Measurements on Ho6Mn23 yield a Curie-Weiss temperature of -5 K. By experiment, one obtains for Mn0.25TaS2 (fit below 650-700 K) a Curie-Weiss temperature of 113 K.